Values from experiment

| composition | ordered moment [μB], measured |
|---|---|
| LaVO3 (distorted perovskite, for V, 4.2 K) | 1.3 |
| Ho(Co0.6Ni0.4)2B2C (spiral magnetic structure, for Ho) | 7.4 |
| UPb3 (Pm-3m, AuCu3 type, for U) | 1.7 |
| TbNi2Si2 (for Tb) | 8.8 |
| TmCo2Si2 (for Tm) | 6.2 |
| Co2MnGa (Fm-3m, L21, for Mn) | 3 |
| Y2Fe14B (4c site, for Fe, 4.2 K) | 1.95 |
| ErP (Fm-3m, for Er) | 5.7 |
| CrSb2 (for Cr, 4 K) | 1.94 |
| MnSn2 (for Mn) | 2.33 |
| FeNb3S6 (P6322, for Fe, 4.2 K) | 3.8 |
| MnCrF5 (for Mn, along [010]) | 3.9 |
| YFe10V2 (I4/mmm, ThMn12 type, 8i site, for Fe, 4.2 K) | 1.83 |
| Ni0.95Cr0.05 (in 57.3 kOe, for Ni, 4.2 K) | 0.375 |
| CoO (rock salt, for Co) | 3.7 |
| Y2CoRuO6 (for Co) | 1.71 |